Measured properties

WC (hexagonal) was studied experimentally, and its melting point equals 2867 °C. As measured, HgTl10Te6 (congruent) is found to have a melting point of 423 °C. As measured, NdAlO3 is found to have a melting point of 2070 °C. As measured, La(NO3)3(H2O)6 is found to have a melting point of 70 °C. ScN was studied experimentally, and its melting point equals 2600 °C. Ce2(MoO4)3 was studied experimentally, and its melting point equals 973 °C. As measured, Na2WO4 (anhydrous salt) is found to have a melting point of 702 °C. LiCl (NaCl type) was studied experimentally, and its melting point equals 610 °C. BiCrO3 (polycrystal, perovskite, under argon) was studied experimentally, and its melting point equals 1040 °C. Mn3Si (incongruent) was studied experimentally, and its melting point equals 1075 °C. La3Ga5.5Nb0.5O14 (langasite type) was studied experimentally, and its melting point equals 1470 °C. As measured, Pb4MnSb6S14 (monoclinic, congruent) is found to have a melting point of 592 °C. As measured, Er2SnSe4 (hexagonal, incongruent) is found to have a melting point of 867 °C. As measured, HNO3 (solid) is found to have a melting point of -41.59 °C. Co(NO3)2(H2O)6 was studied experimentally, and its melting point equals 56 °C. As measured, K2Mg2(SO4)3 is found to have a melting point of 945 °C. As measured, O3 (ozone) is found to have a melting point of -192 °C. CsPbCl3 was studied experimentally, and its melting point equals 610 °C. Tc2O7 was studied experimentally, and its melting point equals 119.6 °C. As measured, Mn2TiO4 (spinel) is found to have a melting point of 1450 °C. MnCl2 was studied experimentally, and its melting point equals 649 °C. As measured, K2O is found to have a melting point of 740 °C. FeI2 was studied experimentally, and its melting point equals 601 °C. As measured, FeCr2O4 (chromite, approximate) is found to have a melting point of 2180 °C. As measured, H2PtCl6(H2O)6 is found to have a melting point of 60 °C. Tl2S was studied experimentally, and its melting point equals 443 °C. As measured, Cd3Sb2 (metastable phase, maximum of metastable liquidus) is found to have a melting point of 420 °C. As measured, Eu2Ge2Se7 is found to have a melting point of 970 °C. Na5Nd9F32 (incongruent) was studied experimentally, and its melting point equals 1056 °C. OsO4 was studied experimentally, and its melting point equals 40.1 °C. ZnSe was studied experimentally, and its melting point equals 1515 °C. As measured, LiOH (anhydrous) is found to have a melting point of 471 °C.